{"formula": "Pt (Fm-3m, fcc, 273 to 873 K)", "source": "measured", "linear thermal expansion coefficient [10⁻⁶/K]": 9.7}
{"formula": "CaAl2Si2O8 (anorthite, mean linear, 373 to 473 K)", "source": "measured", "linear thermal expansion coefficient [10⁻⁶/K]": 4.5}
{"formula": "ZnO (along c, 300 K)", "source": "measured", "linear thermal expansion coefficient [10⁻⁶/K]": 3}
{"formula": "Ba0.5Sr0.5Co0.8Fe0.2O3 (cubic perovskite, oxygen-deficient (3-δ), approximate value)", "source": "measured", "linear thermal expansion coefficient [10⁻⁶/K]": 20}
{"formula": "AuCN (along the M-CN chains, along chain direction, 90 to 490 K)", "source": "measured", "linear thermal expansion coefficient [10⁻⁶/K]": -9.3}
{"formula": "Hg (solid, along c, 100 K)", "source": "measured", "linear thermal expansion coefficient [10⁻⁶/K]": 42.9}
{"formula": "ZrW2O8 (cubic, co-precipitated powder, average across the structural transition, ambient to 600 C)", "source": "measured", "linear thermal expansion coefficient [10⁻⁶/K]": -5.38}
{"formula": "Ca2Mg5Si8O22(OH)2 (C2/m, tremolite, mean from room temperature, along a*)", "source": "measured", "linear thermal expansion coefficient [10⁻⁶/K]": 13.2}
{"formula": "Pb (293 to 573 K)", "source": "measured", "linear thermal expansion coefficient [10⁻⁶/K]": 31.3}
{"formula": "Ar (solid, 14 K)", "source": "measured", "linear thermal expansion coefficient [10⁻⁶/K]": 80}
{"formula": "Ni (573 to 873 K)", "source": "measured", "linear thermal expansion coefficient [10⁻⁶/K]": 16.5}
{"formula": "Ca10(PO4)6(OH)2 (hydroxyapatite, precipitated, along a, 293 to 873 K)", "source": "measured", "linear thermal expansion coefficient [10⁻⁶/K]": 12.2}
{"formula": "KBr (cubic)", "source": "measured", "linear thermal expansion coefficient [10⁻⁶/K]": 43}
{"formula": "Nb5Si3", "source": "measured", "linear thermal expansion coefficient [10⁻⁶/K]": 6.1}
{"formula": "CdS (P63mc, wurtzite, along c, 298 K)", "source": "measured", "linear thermal expansion coefficient [10⁻⁶/K]": 2.5}
{"formula": "FeTe2 (along a, 800 K)", "source": "measured", "linear thermal expansion coefficient [10⁻⁶/K]": 61}
{"formula": "Ni (commercially pure nickel N6)", "source": "measured", "linear thermal expansion coefficient [10⁻⁶/K]": 13.3}
{"formula": "C (graphite, thermal pyrolytic graphite, in the basal plane)", "source": "measured", "linear thermal expansion coefficient [10⁻⁶/K]": -1}
{"formula": "Zr (P63/mmc, α (hcp), in the basal plane, 300 K)", "source": "measured", "linear thermal expansion coefficient [10⁻⁶/K]": 4.99}
{"formula": "Al2O3 (ceramic, 99.9% pure, sintered, 73 to 298 K)", "source": "measured", "linear thermal expansion coefficient [10⁻⁶/K]": 3.6}
{"formula": "Si3N4 (P31c, α, along c, 273 to 1273 K)", "source": "measured", "linear thermal expansion coefficient [10⁻⁶/K]": 3.7}
{"formula": "GaAs (F-43m, zincblende, approximate value, 298 K)", "source": "measured", "linear thermal expansion coefficient [10⁻⁶/K]": 5.7}
{"formula": "Ce (averaged over crystal directions, 400 K)", "source": "measured", "linear thermal expansion coefficient [10⁻⁶/K]": 6.2}
{"formula": "Si3N4 (ceramic, hot pressed)", "source": "measured", "linear thermal expansion coefficient [10⁻⁶/K]": 3.5}
{"formula": "BaYCo2O6 (double perovskite, oxygen-deficient (O6-delta), high-temperature range, may include chemical expansion, 773 to 1173 K)", "source": "measured", "linear thermal expansion coefficient [10⁻⁶/K]": 14.9}
{"formula": "CoFe2O4 (spinel, listed for 800 °C)", "source": "measured", "linear thermal expansion coefficient [10⁻⁶/K]": 12.1}
{"formula": "Ta2O5 (crystalline material, 273 to 373 K)", "source": "measured", "linear thermal expansion coefficient [10⁻⁶/K]": 1}
{"formula": "CaCO3 (along c, 323 K)", "source": "measured", "linear thermal expansion coefficient [10⁻⁶/K]": 26.6}
{"formula": "Al2O3", "source": "measured", "linear thermal expansion coefficient [10⁻⁶/K]": 5.8}
{"formula": "U (polycrystal, as cast, 293 to 373 K)", "source": "measured", "linear thermal expansion coefficient [10⁻⁶/K]": 14.5}
{"formula": "Mn3Cu0.5Si0.15Ge0.35N (antiperovskite, mean, room to liquid nitrogen temperature, 77 to 298 K)", "source": "measured", "linear thermal expansion coefficient [10⁻⁶/K]": 1.65}
{"formula": "Sn (I41/amd, β (white), in the basal plane, 273 to 293 K)", "source": "measured", "linear thermal expansion coefficient [10⁻⁶/K]": 15.83}